Experimental results

Q: What unit cell has been measured for V1.54B50 (tetragonal)?
A: a = 8.82 Å, c = 5.07 Å.

Q: What unit cell has been measured for TbNi4B (P6/mmm, 298 K)?
A: a = 4.99 Å.